Experimental results

| compound | magnetic order, lab-measured |
|---|---|
| TbMn2O5 (Pbam, incommensurate, Mn sublattice) | antiferromagnetic |
| FeCO3 (R-3c, spins along [111] axis) | antiferromagnetic |
| DyBa2Cu4O8 (powder, 2-D Dy ordering) | antiferromagnetic |
| MnTiO3 (I) | antiferromagnetic |
| Ho (at very low temperature) | ferromagnetic |
| MnHg | antiferromagnetic |
| La(Fe0.84Si0.16)13 | ferromagnetic |
| Cr2WO6 (tetragonal) | antiferromagnetic |